| composition | heat of fusion [kcal/mol], experimental |
|---|---|
| ZrF4 | 14.7 |
| PbSiO3 | 8.25 |
| Au | 2.95 |
| Li (bcc) | 0.7 |
| K2O2 | 6.1 |
| SeF6 (under 1500 mm Hg) | 1.7 |
| K | 0.5575 |
| ZnCl2 | 2.3 |